## Y2(SiO4)(CO3) (iimoriite)
Measured results
density: 4.47 g/cm³